formula	transition pressure (measured) [GPa]
AgI (between modifications I and III, 485.5 K)	0.64
TlI (yellow, distorted NaCl type, to red CsCl structure)	0.47
CuGeO3 (monoclinic distorted, to tetragonal garnet-like phase, methanol:ethanol medium)	32
HfO2 (P21/c, monoclinic baddeleyite, to orthorhombic I (Pbca), 298 K)	10